Reported measurements

compound	Curie-Weiss temperature (experimental) [K]
(Ru0.25Rh0.75)0.99Fe0.01 (Fm-3m, fcc, matrix susceptibility subtracted)	-17